Measured properties

Researchers measured NbC (Fm-3m, B1 (NaCl), MC_x) and found that its Vickers hardness is 19.65 GPa.
When SiC (ceramic, 3.1 wt% Al2O3 additive, hot pressed 2000 C, mixed polytypes) is measured, the Vickers hardness is 22 GPa.
When TiB2 (ceramic, 3 kg load, hot-pressed without binder) is measured, the Vickers hardness is 23 GPa.
When Y2O3 (polycrystal) is measured, the Vickers hardness is 7.7 GPa.
Researchers measured Ag (1073 K) and found that its Vickers hardness is 0.055 GPa.
Researchers measured B4C (ceramic) and found that its Vickers hardness is 30 GPa.
Researchers measured TaB (Cmcm, CrB type) and found that its Vickers hardness is 21.57 GPa.
When Fe0.8786Si0.1214 (6.5 wt% Si silicon steel) is measured, the Vickers hardness is 3.874 GPa.
Researchers measured Si ((100) face) and found that its Vickers hardness is 11.5 GPa.
When Al3Ti (Meyer hardness, 1.08 HV) is measured, the Vickers hardness is 5.335 GPa.
When PbSe (polycrystal) is measured, the Vickers hardness is 0.44 GPa.
When YbAl3 (polycrystal, PECS sintered) is measured, the Vickers hardness is 6.81 GPa.